- Si (donor, V0 to V+, for vacancy): defect level above the valence band (experimental) 0.05 eV
- ZnSe (donor (0/+), substitutional on cation site, for Ti): defect level above the valence band (experimental) 1.8 eV
- GaAs (F-43m, zincblende, acceptor, for Mn): defect level above the valence band (experimental) 0.1 eV
- Si (donor, for Au-H pair): defect level above the valence band (experimental) 0.21 eV
- GaP (double donor, D++/D+ level, p-type, for P antisite on Ga site): defect level above the valence band (experimental) 1.2 eV
- SiC (P63mc, 6H, acceptor, second level, thermal ionisation, for Be): defect level above the valence band (experimental) 0.6 eV
- Ge (acceptor, Ge site, for B): defect level above the valence band (experimental) 0.01 eV
- SiC (P63mc, 6H, donor-like, p-type, for V): defect level above the valence band (experimental) 1.5 eV
- Si (donor, deep, for Cu): defect level above the valence band (experimental) 0.24 eV
- Ge (double acceptor, first level, singly ionized Zn-, substitutional, for Zn): defect level above the valence band (experimental) 0.03 eV
- InP (acceptor, Cr-doped as-grown crystals, for Cr): defect level above the valence band (experimental) 1 eV
- GaP (acceptor, one of two levels, for Fe): defect level above the valence band (experimental) 0.82 eV
- Si (for interstitial carbon-interstitial oxygen pair (CiOi)): defect level above the valence band (experimental) 0.36 eV
- InP (deep acceptor, probably Cr3+ to Cr2+ transition, optical threshold, for Cr, 6 K): defect level above the valence band (experimental) 0.93 eV
- GaN (acceptor, Fe3+/2+ transition, for Fe): defect level above the valence band (experimental) 2.9 eV
- Si (hole trap H1, p-type, Nb implanted, for Nb): defect level above the valence band (experimental) 0.21 eV
- Si (hole trap, quenched, for Ag): defect level above the valence band (experimental) 0.38 eV
- Si (for Al-vacancy pair): defect level above the valence band (experimental) 0.52 eV
- Si (double donor, +/++, interstitial, ionization enthalpy, for Mn): defect level above the valence band (experimental) 0.24 eV
- GaAs (acceptor, for Cu): defect level above the valence band (experimental) 0.46 eV
- Si (p-type, for vacancy): defect level above the valence band (experimental) 0.13 eV
- GaAs (double donor, lower of two levels, for As antisite on Ga site): defect level above the valence band (experimental) 0.52 eV
- ZnS (acceptor, approximate, for Ag): defect level above the valence band (experimental) 0.8 eV
- Si (radiation-induced, for divacancy): defect level above the valence band (experimental) 0.21 eV